Laboratory data

When BaZr0.2Ti0.8O3 (film, perovskite, zero field, polycrystalline film on Pt/Ti/SiO2/Si) is measured, the static permittivity is 641.

Researchers measured CaMgSi2O6 (diopside, 298 K) and found that its static permittivity is 8.02.